Gap
- YbC6: 0 eV
- YbMo6Se8: 0 eV